composition & method & thermal conductivity [W/(m K)] \\
\hline
Na0.46Ca0.54Al1.54Si2.46O8 (polycrystal, plagioclase, average over crystal orientations, 298 K) & experiment & 1.53 \\
Be (127 um diameter fiber) & experiment & 150 \\
Ge (77 K) & experiment & 330 \\
Ni (373 K) & experiment & 83 \\
TiC (fcc) & experiment & 17.2 \\
Cr2B (293 K) & experiment & 10.9 \\
MgO (ceramic, 1773 K) & experiment & 6.5 \\
Al2O3 (ceramic, 99.5% purity, 298 K) & experiment & 23 \\
Cu (polycrystal, soft copper) & experiment & 385 \\
La2Be2O5 (laser rod material) & experiment & 5 \\
Cu1.96S (polycrystal, total, approximate value, hot-pressed, 746 K) & experiment & 1 \\
CeFe4Sb12 (filled skutterudite, 298 K) & experiment & 2.5 \\
La2S3 (I-43d, γ, Th3P4-defect structure) & experiment & 2.3 \\
Y3Al5O12 (Nd-doped, 298 K) & experiment & 10.7 \\
LiInS2 (along a) & experiment & 6 \\
LaCrO3 (700 K) & experiment & 2.51 \\